Q: What defect level above the valence band has been measured for SiC (P63mc, 4H, acceptor, cubic and hexagonal sites not distinguished, for Al)?
A: 191 meV.

Q: What defect level above the valence band has been measured for GaN (film, acceptor, activation energy in Mg-doped layer, for Mg)?
A: 160 meV.

Task: give the experimental result for GaN (film, acceptor, thermal activation energy, for Be).
Answer: defect level above the valence band 120 meV

Task: give the experimental result for ZnO (film, acceptor activation energy, approximate, from thermal quenching of acceptor-bound exciton peak, N-implanted annealed film, for N).
Answer: defect level above the valence band 118 meV

Task: give the experimental result for GaN (acceptor, lower Mg doping, one of two Mg-related levels, for Mg).
Answer: defect level above the valence band 160 meV

Task: give the experimental result for GaN (P63mc, film, wurtzite, acceptor, Mg about 1e19 cm-3, from temperature dependence of neutral acceptor fraction, compensation neglected, for Mg, 300 to 800 K).
Answer: defect level above the valence band 172 meV

Task: give the experimental result for GaAs (acceptor, for Mn).
Answer: defect level above the valence band 113 meV

Task: give the experimental result for GaP (acceptor, for Cu, 77 K).
Answer: defect level above the valence band 580 meV

Task: give the experimental result for GaP (isoelectronic donor (hole trap) on P site, hole ionization energy, for Bi).
Answer: defect level above the valence band 40 meV

Task: give the experimental result for CdTe (hole trap, Br-compensated semi-insulating, for Cd vacancy-Br on Te site complex).
Answer: defect level above the valence band 135 meV